Values from experiment

formula & method & breakdown field [MV/cm] \\
\hline
SiC (P63mc, 4H, along a) & experiment & 2 \\
Si3N4 (ceramic) & experiment & 0.17 \\
Al2O3 (ceramic, α, Lucalox, translucent, small MgO addition) & experiment & 0.64 \\
SiO2 (amorphous, film, approximate, nominal field between metal lines in meander-fork structures, 373 K) & experiment & 6 \\
NaCl (dc, 0.014 cm thick, 298 K) & experiment & 1.26 \\
SiO2 (amorphous, film, dry thermal oxide) & experiment & 9 \\
Al2O3 (ceramic, 99% alumina) & experiment & 0.12 \\
SiC (P63mc, 4H, avalanche breakdown, along c) & experiment & 5.9 \\
SiC (P63mc, 4H, donor doping 5e15 cm-3) & experiment & 2.3 \\
SiC (F-43m, 3C) & experiment & 1.5 \\
SiC (F-43m, 3C) & experiment & 1.8 \\
GaN (300 K) & experiment & 3 \\
Al2O3 (film) & experiment & 5 \\
SiO2 (amorphous, film, 3.0 nm film, 172 nm UV photo-oxidized) & experiment & 18 \\
SiO2 (amorphous, film, thermal oxide grown on single-crystal silicon, typical value) & experiment & 10 \\
Gd2O3 (film, sol-gel spin-coated film, 100 nm, processed at 500 C, approximate value) & experiment & 3.5 \\
GaN (2H) & experiment & 3.3 \\
Si3N4 (amorphous, film, LPCVD at 700-800 C, 4-8 mol% H) & experiment & 10 \\
Ge3N4 (amorphous, film, CVD film) & experiment & 0.85 \\
NaCl (0.002 cm thick) & experiment & 2 \\
Al2O3 (ceramic, 99% alumina substrate) & experiment & 0.12 \\
SiO2 (amorphous, film, CVD from TEOS at 700 °C) & experiment & 10 \\
Si (Fd-3m, diamond, approximate typical value, depends on doping) & experiment & 0.3 \\
KCl (mean of 43 specimens, annealed near melting point, 293 K) & experiment & 1.01 \\